Task: give the experimental result for Yb3Ga5O12 (relative to YbSO4, 84 keV transition, for Yb).
Answer: isomer shift 0.63 mm/s

Q: What isomer shift has been measured for SnO (amorphous, film, relative to BaSnO3; as-deposited, film also contains SnO2 and Sn, for Sn, 295 K)?
A: 2.76 mm/s.

Task: give the experimental result for NdFe12B6 (18g site, relative to α-Fe, metastable phase in multiphase sample, for Fe, 20 K).
Answer: isomer shift -0.06 mm/s

Q: What isomer shift has been measured for Pb (dilute 119Sn impurity in host metal, relative to alpha-Sn, for Sn, 298 K)?
A: 1.2 mm/s.

Task: give the experimental result for Fe1.6SiO4 (olivine, against Fe metal; octahedral Fe3+, for Fe, 290 K).
Answer: isomer shift 0.39 mm/s

Task: give the experimental result for Fe3Ge (P63/mmc, hexagonal D0_19 (ε), relative to 57Fe in stainless steel, for Fe, 298 K).
Answer: isomer shift 0.3 mm/s

Task: give the experimental result for NpIr2 (237Np, against NpAl2, for Np, 4.2 K).
Answer: isomer shift -11 mm/s

Task: give the experimental result for K4Fe(CN)6(H2O)3 (relative to metallic iron, for Fe, 77 K).
Answer: isomer shift -0.016 mm/s

Q: What isomer shift has been measured for SnO (orthorhombic, relative to alpha-Sn, for Sn)?
A: 0.6 mm/s.

Q: What isomer shift has been measured for Cs4Sb2Cl12 (Sb(V) site, relative to BaSnO3, for Sb, 77 K)?
A: -3.09 mm/s.

Task: give the experimental result for Hf (dilute 181Ta impurity in host metal (181W source), relative to Ta metal absorber, for Ta, 298 K).
Answer: isomer shift -0.6 mm/s

Q: What isomer shift has been measured for LaFeAsO0.89F0.11 (powder, relative to alpha-Fe, for Fe, 4.2 K)?
A: 0.59 mm/s.